When LaCuMg (P-62m, ZrNiAl type) is measured, the unit cell is a = 7.725 Å.

Researchers measured CuLa5S8 (I-43d, Th3P4 type) and found that its unit cell is a = 8.689 Å.